Reported measurements

[measured] CaMnSiO4 (glaucochroite, olivine type, slag crystals, slightly off-stoichiometric with minor Mg): unit cell = a = 4.94 Å, b = 11.18 Å, c = 6.52 Å
[measured] MgV2O4 (Fd-3m, magnesiocoulsonite, spinel, natural mineral): unit cell = a = 8.38 Å
[measured] N2 (Pa-3, α-N, stable below 20 K): unit cell = a = 5.66 Å
[measured] Li2TiO3 (Fd-3m, γ, rock salt variant): unit cell = a = 8.29 Å